Reported measurements

Q: What second-harmonic coefficient has been measured for CdSe (d31)?
A: 22.5 pm/V.

Task: give the experimental result for ZnGeP2 (at 9600 nm, d36).
Answer: second-harmonic coefficient 75 pm/V

Task: give the experimental result for LiGaO2 (at 1064.2 nm, d32, magnitude; sign opposite to d31 and d33; relative to KDP d36).
Answer: second-harmonic coefficient 0.144 pm/V

Task: give the experimental result for LiGaO2 (orthorhombic, d32).
Answer: second-harmonic coefficient -0.14 pm/V